Values from experiment

- MgO (mean over 0.35-7.0 um transparency range): refractive index (experimental) 1.7
- CdS (at 530 nm, hexagonal, along c): refractive index (experimental) 2.7
- LiAu(CN)2 (at 589 nm, middle principal value): refractive index (experimental) 2.3
- Ag (film, at 900 nm): refractive index (experimental) 0.09
- NaB3O5 (at 589 nm, greatest principal value): refractive index (experimental) 1.6
- Ag3AsS3 (proustite, in the basal plane): refractive index (experimental) 3
- Al2O3 (at 589 nm, sapphire, greatest principal value): refractive index (experimental) 1.8
- MnSiO3 (at 589 nm, rhodonite, greatest principal value): refractive index (experimental) 1.7
- Zn(BrO3)2(H2O)6 (at 589 nm, 298 K): refractive index (experimental) 1.5
- ZnTe (at 488 nm): refractive index (experimental) 3.2
- Ta2O5 (alpha, wavelength not clearly stated, greatest principal value): refractive index (experimental) 2.3
- Cu2(OH)AsO4 (P21/c, at 589 nm, olivenite, greatest principal value): refractive index (experimental) 1.9
- CsPr(SO4)2(H2O)4 (P21/c, at 435 nm, middle principal value): refractive index (experimental) 1.5
- GaAs (F-43m, at 1435 nm, zincblende): refractive index (experimental) 3.4
- AgCl (at 589 nm, cerargyrite): refractive index (experimental) 2.1
- KBO2 (R-3c, at 589 nm, trigonal, in the basal plane): refractive index (experimental) 1.5
- CaCuSi4O10 (at 589 nm, cuprorivaite, along c): refractive index (experimental) 1.6
- UO4(H2O)2 (Immm, at 589 nm, metastudtite, least principal value): refractive index (experimental) 1.6
- Ca3SiO5 (at 589 nm, greatest principal value): refractive index (experimental) 1.7
- Al2SiO4F2 (at 589 nm, topaz, middle principal value): refractive index (experimental) 1.6
- MgAlBO4 (Pnma, at 589 nm, sinhalite, least principal value): refractive index (experimental) 1.7
- LiNbO3 (R3c, Nd-doped laser crystal, along c): refractive index (experimental) 2.2
- CuCN (at 589 nm, greatest principal value): refractive index (experimental) 2.1
- K2ZrSi6O15 (at 589 nm, dalyite, triclinic, least principal value): refractive index (experimental) 1.6
- Ca2Mg5Si8O22(OH)2 (C2/m, at 589 nm, tremolite, single value for birefringent mineral): refractive index (experimental) 1.6
- NaOH (at 589 nm, least principal value): refractive index (experimental) 1.5
- Na4MgV10O28(H2O)24 (at 589 nm, huemulite, middle principal value): refractive index (experimental) 1.7
- Li(N2H5)BeF4 (at 468 nm, greatest principal value): refractive index (experimental) 1.4
- Ag2HPO4 (at 589 nm, in the basal plane, 298 K): refractive index (experimental) 1.8
- (CaO)2(Al2O3)(H2O)7.5 (at 589 nm, in the basal plane): refractive index (experimental) 1.5
- Na3AlF6 (at 589 nm, α, cryolite, middle principal value): refractive index (experimental) 1.3
- KNO3 (at 589.3 nm, niter, middle principal value, 293 K): refractive index (experimental) 1.5